For Ba2SnS3F2, Eg = 3.21 eV.

Ba5Ta4O15 has a bandgap of 3.9 eV.